Measured properties

LiAg2(NO2)3 by measurement -> monoclinic angle β 91.27 °
Tl2Sn2S5 (monoclinic) by measurement -> monoclinic angle β 108.6 °
KTmP4O12 (β) by measurement -> monoclinic angle β 112.47 °
Ag2MnSnS4 (monoclinic, alternative cell setting with beta near 90 deg) by measurement -> monoclinic angle β 90 °
Cr(PO3)3 (C form) by measurement -> monoclinic angle β 98.12 °
LaCu6 (monoclinic, monoclinic phase, below about 500 K) by measurement -> monoclinic angle β 91.4 °
Pb9As4S15 (monoclinic) by measurement -> monoclinic angle β 117.82 °
MgGeO3 (clinopyroxene) by measurement -> monoclinic angle β 101.14 °